Si (monolayer, silicene, Al2O3-encapsulated, on SiO2, in transistor) by measurement -> band gap 0.2 eV
CdGa2S4 (direct; nature of gap disputed, absorption, 298 K) by measurement -> band gap 3.4 eV
InSb (direct, 0 K) by measurement -> band gap 0.2 eV
In0.49Ga0.51P by measurement -> band gap 1.8 eV
Na6Pb3(PS4)4 (α (trigonal), approximate) by measurement -> band gap 2.7 eV
In0.19Ga0.81As0.92P0.08 (polycrystal, 1e+17 carriers per cm³, direct, n-type Te-doped, cathodoluminescence, 300 K) by measurement -> band gap 1.3 eV
Al0.3Ga0.7As (direct) by measurement -> band gap 1.9 eV
PbTe (cubic, 298 K) by measurement -> band gap 0.3 eV
CoAs2 (approximate, thermal gap, resistivity vs temperature, 450 to 650 K) by measurement -> band gap 0.3 eV
BN (hexagonal, approximate value) by measurement -> band gap 5.8 eV
SiC (α (hexagonal)) by measurement -> band gap 2.8 eV
Ag2GeO3 by measurement -> band gap 1.8 eV